ThO2 (Fm-3m, thorianite, fluorite type) by measurement -> Vickers or Knoop hardness 9.27 GPa
Si3N4 (P63/m, β) by measurement -> Vickers or Knoop hardness 17 GPa